Reported measurements

Researchers measured Mn (α, 293 K) and found that its linear thermal expansion coefficient is 22.1 10⁻⁶/K.